Cr | measured | melting point 1895 °C